Reported measurements

| compound | shear modulus [GPa], experimental |
|---|---|
| Mg1.82Fe0.18SiO4 (olivine, isotropic average, 298 K) | 78 |